Laboratory data

formula	Curie temperature (measured) [K]
U3As4	197
MnAs (first-order transition)	317
Co76B12C12 (amorphous)	681
Co2MnGa (Heusler)	694
GdAl2 (Laves)	175
BaFe12O19 (hexagonal)	740
La0.5Eu0.2Ba0.3MnO3 (polycrystal)	198
NdN	27
Er (transition from ferromagnetic spiral to sinusoidal c-axis order)	20
YFeO3 (weak ferromagnet, canted antiferromagnetic order)	643
GdNi4B	35
Rh2CoSn	444
Rb2CrCl4 (K2NiF4 type, varies with sample preparation)	52.4
MnBi (P63/mmc, NiAs type, abrupt first-order transition on heating, with structural change)	630
BaFe0.5Re0.5O3	316
BaFe12O19 (P63/mmc, M structure (magnetoplumbite))	730
FeRh	668
Cr3As2 (ferrimagnetic to paramagnetic)	213
FeOOH (δ)	450
Gd5SiGe3	148
MnFe2O4 (film, spinel, nanocrystalline film)	581
Gd17.5Tb6.5Fe76 (amorphous, film, as deposited, 292 nm thick, Al coated)	480
Mn1.00Fe0.88Co0.07P0.51Si0.45B0.04 (on heating, in 1 T, first-order transition)	316
Fe84B16 (amorphous)	593
Fe14Pr2B	563
GdRh4B4	5.8
Sm0.75Sr0.25MnO3	95
CuCr2Se3Br	274
YFe10.5Cr1.5 (I4/mmm, ThMn12 type)	540
Gd(Co0.92Fe0.08)2 (Laves phase)	490
Ni59.0Mn23.5In17.5	246
Y2Co7	639